composition, source, magnetic order
"MnSb2O6 (P321, stable trigonal P321)", experimental, antiferromagnetic
"NiPS3 (undoped, before intercalation)", experimental, antiferromagnetic
UOTe (tetragonal), experimental, antiferromagnetic
Fe3GeTe2 (P63/mmc), experimental, ferromagnetic
Co2Cr0.6Fe0.4Al, experimental, ferromagnetic
"AlFeCoNi (bcc, arc melted, soft ferromagnet)", experimental, ferromagnetic
"GdOs4P12 (Im-3, filled skutterudite)", experimental, ferromagnetic
ZrMn2Zn20 (Fd-3m), experimental, ferromagnetic
GdCo11FeB6 (R-3m), experimental, ferrimagnetic
"SrMnO3 (perovskite, G-type)", experimental, antiferromagnetic
"Gd2Mo2O7 (Fd-3m, pyrochlore)", experimental, ferromagnetic
RbFeF4 (layer-type), experimental, antiferromagnetic